Values from experiment

Ir (solid at melting point, 2719 K) by measurement -> thermal conductivity 95 W/(m K)
C (film, diamond, plasma CVD diamond) by measurement -> thermal conductivity 400 W/(m K)
SiO2 (amorphous, fused silica, 298 K) by measurement -> thermal conductivity 1.38 W/(m K)
Si3N4 (ceramic, gas-pressure sintered 1900 °C 48 h, Yb2O3 + MgO additives, 298 K) by measurement -> thermal conductivity 118 W/(m K)
Cu0.581Ni0.419 (373 K) by measurement -> thermal conductivity 22.2 W/(m K)
Ti2AlN (211 MAX phase, sample a, 298 K) by measurement -> thermal conductivity 60 W/(m K)
TiN (cubic) by measurement -> thermal conductivity 25 W/(m K)
SiO2 (amorphous, 773 K) by measurement -> thermal conductivity 1.6 W/(m K)
Au (99.999%, annealed, 100 K) by measurement -> thermal conductivity 310 W/(m K)
Al2O3 (ceramic, 99.5% pure alumina) by measurement -> thermal conductivity 30 W/(m K)
MgO (cubic, 1273 K) by measurement -> thermal conductivity 6.75 W/(m K)
Sm (300 K) by measurement -> thermal conductivity 13.3 W/(m K)
Cu0.9Ni0.1 (polycrystal, 373 K) by measurement -> thermal conductivity 75.5 W/(m K)
Yb0.05Y0.95AlO3 (along b, 298 K) by measurement -> thermal conductivity 8.3 W/(m K)
InP (n-type, 2e16 cm-3 at 77 K, 150 K) by measurement -> thermal conductivity 190 W/(m K)
Cu0.706Zn0.294 (α (fcc), 70-30 brass by weight, 473 K) by measurement -> thermal conductivity 147 W/(m K)
Ge (near room temperature) by measurement -> thermal conductivity 59.9 W/(m K)
Cu (473 K) by measurement -> thermal conductivity 372.16 W/(m K)
Si (p-type, 313 K) by measurement -> thermal conductivity 129.3 W/(m K)
SiC (ceramic, hot-pressed, approximate) by measurement -> thermal conductivity 280 W/(m K)
AlN (ceramic, typical technical grade) by measurement -> thermal conductivity 165 W/(m K)
Cu0.71Zn0.29 (70/30 brass by weight, 294 K) by measurement -> thermal conductivity 109 W/(m K)
Au (291 K) by measurement -> thermal conductivity 293 W/(m K)
ZrN (cubic, 293 K) by measurement -> thermal conductivity 20.52 W/(m K)
Lu2O3 (cubic) by measurement -> thermal conductivity 12.5 W/(m K)
U (polycrystal, alpha, 297 K) by measurement -> thermal conductivity 23.9 W/(m K)
Si by measurement -> thermal conductivity 152 W/(m K)
Pr (polycrystal, 373.2 K) by measurement -> thermal conductivity 13.4 W/(m K)
LiH (in helium, 786 K) by measurement -> thermal conductivity 4.08 W/(m K)
ReSi (298 K) by measurement -> thermal conductivity 23.8 W/(m K)
Pt (fcc) by measurement -> thermal conductivity 71.18 W/(m K)
Ag (at unstated reference temperature, 300-400 K range) by measurement -> thermal conductivity 429 W/(m K)